[measured] H2O (P63/mmc, ice Ih, adiabatic, derived from single-crystal elastic constants, 257 K): bulk modulus = 8.9 GPa
[measured] MgO (Birch-Murnaghan fit, 300 K): bulk modulus = 160.9 GPa
[measured] Ca3Al2Si3O12 (garnet, adiabatic): bulk modulus = 169 GPa
[measured] CuMoO4 (P-1, powder, α, third-order Birch-Murnaghan fit, B' = 5.1): bulk modulus = 62 GPa